Researchers measured Bi6Zn2Ta4O21 (β, high-temperature phase (H-BZT)) and found that its monoclinic angle β is 101 °.
Researchers measured Nb7P4 (monoclinic) and found that its monoclinic angle β is 105 °.
When Dy(OH)2Cl (1s monoclinic) is measured, the monoclinic angle β is 109 °.
When MnCl2(H2O)4 (monoclinic, 298 K) is measured, the monoclinic angle β is 100 °.